Reported measurements

compound & method & superconducting temperature [K] \\
\hline
U0.9899Th0.0101Be13 (zero field) & experiment & 0.7 \\
DyBa2Cu3O7 (film, MBE film on (100) SrTiO3) & experiment & 88 \\